Values from experiment

Measurements on InSb (F-43m, zincblende, 298 K) yield a hole mass of 0.43 m_e. By experiment, one obtains for Te a hole mass of 0.19 m_e. Measurements on Bi2Te3 (tetradymite, density-of-states, upper valence band, all six pockets, degenerately doped p-type) yield a hole mass of 0.35 m_e. By experiment, one obtains for CdS (average weighted mass) a hole mass of 0.8 m_e.